Laboratory data

| compound | density [g/cm³], measured |
|---|---|
| NaAlSi3O8 (P-1, low albite, from X-ray cell) | 2.621 |
| Be (given as specific gravity) | 1.846 |
| Al (Fm-3m, fcc (A1), 293 K) | 2.696 |
| (NH4)5Ga4SbS10 (cubic, calculated from X-ray cell) | 2.511 |
| SiO2 (high cristobalite, high-temperature form) | 2.2 |
| CoSi2 (cubic) | 4.95 |
| Gd2SiO5 (Ce-activated, 298 K) | 6.71 |
| ZnBr2 (277 K) | 4.219 |
| RbOH (284 K) | 3.202 |
| Cu2HgI4 (P42/nmc, tetragonal) | 6.094 |
| ReF6 (cubic, solid, not liquid) | 4.06 |
| Te (P3121, trigonal) | 6.2 |
| MgHPO4(H2O)3 (newberyite, specific gravity) | 2.1 |
| Nb5Si3 (α, tetragonal, from X-rays) | 7.09 |
| Sb2Te3 (solid at melting point, 895 K) | 6.29 |
| Mg3Ca(CO3)4 (R32, huntite, 299 K) | 2.88 |
| Ca10P4.8C1.2O22.8F2(OH)1.2 (kurskite, pure mineral, from specific gravity) | 3 |
| GeO2 (α) | 6.239 |
| CsCdErTe3 (orthorhombic, calculated from X-ray cell) | 6.016 |
| Si3N4 (ceramic, apparent density, commercial substrate, likely contains sintering aids) | 3.22 |
| S4N4 (monoclinic, 288 K) | 2.22 |
| Cu3VS4 (P-43m, sulvanite, calculated from cell) | 3.94 |
| SrCd0.5Re0.5O3 (perovskite, from unit-cell volume) | 6.964 |
| Cu(IO3)2 (monoclinic, 288 K) | 5.241 |